formula & method & unit cell \\
\hline
NiO (Fm-3m, rock salt (B1), cubic form, rhombohedrally distorted below 150 C) & experiment & a = 4.195 Å \\
YbNi2Ge2 (I4/mmm, CeAl2Ga2 type) & experiment & a = 4.001 Å, c = 9.733 Å \\